Laboratory data

Experiments find that SiC (ceramic, α, hot pressed, 99.35% dense, 1-2 wt% Al, 1273 K) has a thermal conductivity of 0.36 W/(cm K).

Experiment gives Mg2Ge a thermal conductivity of 0.0628 W/(cm K).